Laboratory data

| composition | density [g/cm³], lab-measured |
|---|---|
| UB4 (P4/mbm, ThB4 type, theoretical (X-ray) density) | 9.4 |
| MgO (periclase, bulk density, 298 K) | 3.6 |
| BiCl3 (298 K) | 4.7 |
| SmBr3 (orthorhombic) | 5.4 |
| MnCO3 (R-3c, rhodochrosite) | 3.7 |
| Mn4Ta2O9 (hexagonal, Mn4Nb2O9 type) | 6.8 |
| Bi12TiO20 (sillenite) | 9.1 |
| FeTiO3 (R-3, ilmenite) | 4.7 |